Laboratory data

BaB6 (cubic, effective thermionic (Richardson) work function) by measurement -> work function 3.45 eV
Pt (average of several sources) by measurement -> work function 6 eV
Er (polycrystal) by measurement -> work function 2.97 eV
Tl by measurement -> work function 4.02 eV
NiO ((100) face, polished and annealed) by measurement -> work function 4.35 eV
W ((111) face) by measurement -> work function 4.2 eV
Mo ((110) face) by measurement -> work function 4.9 eV
Mo ((111) face) by measurement -> work function 4.3 eV
ZrB2 (Richardson work function, 1700 to 1900 K) by measurement -> work function 3.67 eV
Ag (electrode before oxidation in air) by measurement -> work function 4.3 eV
Nb ((111) face, bcc) by measurement -> work function 3.88 eV
Yb2O3 (effective work function, 1850 K) by measurement -> work function 3.3 eV